Reported measurements

Experiment gives Ca5(PO4)3F (fluorapatite, hexagonal, 298 K) a standard entropy of 92.7 cal/(mol K).
Experiment gives HBO2 (monoclinic, 298 K) a standard entropy of 9 cal/(mol K).
Experiments find that RbCl (298 K) has a standard entropy of 22.9 cal/(mol K).
Experiment gives Sb2O3 (cubic, 298 K) a standard entropy of 27.7 cal/(mol K).
Experiment gives KAlSi3O8 (adularia, 298 K) a standard entropy of 51.4 cal/(mol K).
Experiments find that TaC (S298 - S0, without zero-point entropy, 298 K) has a standard entropy of 10.1 cal/(mol K).
Experiments find that NbC0.702 (excluding vacancy-carbon mixing entropy, 298.15 K) has a standard entropy of 7.63 cal/(mol K).
Experiment gives CaTiO3 (α, 298 K) a standard entropy of 22.41 cal/(mol K).
Experiment gives RbCN (298 K) a standard entropy of 33.67 cal/(mol K).
Experiments find that Sn (grey, 298 K) has a standard entropy of 10.5 cal/(mol K).
Experiments find that HgBr2 (298 K) has a standard entropy of 43 cal/(mol K).
Experiments find that Co (fcc, 298 K) has a standard entropy of 7.34 cal/(mol K).
Experiments find that As2O3 (Fd-3m, arsenolite, 298.15 K) has a standard entropy of 25.6 cal/(mol K).
Experiments find that UO2 (integrated heat capacity, Debye extrapolation below 15 K, 298 K) has a standard entropy of 18.63 cal/(mol K).
Experiments find that Ni3Ti (hexagonal, 298 K) has a standard entropy of 25 cal/(mol K).
Experiments find that SbBr3 (298 K) has a standard entropy of 49.5 cal/(mol K).